Laboratory data

In the laboratory, MoAl12 (body-centred cubic) shows a unit cell of a = 7.575 Å.